| composition | static permittivity, measured |
|---|---|
| Ba3ZnNb2O9 (ceramic, microwave frequency) | 40 |
| PbI2 (0.5-3 MHz, 293 K) | 20.8 |
| Sb2O4 (cervantite, at 1.75-2 MHz) | 10.1 |
| (Pb0.40Ca0.60)(Ca0.33Nb0.67)O3 (ceramic, perovskite, microwave frequency, over 94% dense) | 55.75 |
| RbH2AsO4 (constant strain (clamped), along c) | 24 |
| ZnS (F-43m, sphalerite, clamped (constant strain)) | 8.32 |
| CaBa4Nb2TiO12 (ceramic, at 2.9 GHz) | 83 |
| KTiOAsO4 (orthorhombic, eps33, unclamped, along c) | 18 |
| TiO2 (P42/mnm, rutile, 298 K) | 110 |
| SnO2 (from infrared, 10-50 um wavelength, in the basal plane, 298 K) | 14 |
| SrO (film, thin epitaxial interfacial layer) | 13 |
| Ba3.9Nd9.4Ti18O54 (ceramic, at microwave frequency, hot-pressed) | 88 |
| LiTaO3 (unclamped, along c) | 43.4 |
| SmNb0.75Ta0.25TiO6 (ceramic, microwave frequency) | 41.6 |
| NaNO2 (orthorhombic, small-signal, along a, 298 K) | 7.5 |
| Ca2GdTaO6 (ceramic, microwave frequency) | 27 |
| ZnO (point group 6mm, along c) | 11 |
| NaCl (typical value, low audio frequency, 298 K) | 5.9 |
| Ba3.78Sr0.42Sm9.2Ti18O54 (ceramic, microwave frequency) | 77 |
| SiO2 (quartz, along a, 298 K) | 4.5 |
| CdS (hexagonal 6mm, constant stress (free), in the basal plane) | 9.35 |
| Si3N4 (amorphous, film, LPCVD, annealed about 1050 C) | 7 |
| Ba0.85Ca0.15Ti0.9Zr0.1O3 (ceramic, calcined at 1300 C, sintered at 1540 C) | 4500 |
| La2O3 (amorphous, film) | 27 |
| BaTiO3 (film) | 800 |
| P3N5 (amorphous, film, plasma-deposited, independent of frequency, 298 K) | 4.4 |
| NH4H2PO4 (small alternating voltage, along a, 298 K) | 56 |
| MgTiO3 (approximate, microwave dielectric) | 17 |
| H2O (ice, from Curie-Weiss fit to data, in the basal plane, 273 K) | 91.6 |
| SiO2 (amorphous, film, approximate, depends on oxidation or deposition process, 300 K) | 3.85 |
| PbTiO3 (298 K) | 200 |
| GaN (P63mc, wurtzite, approximate) | 9 |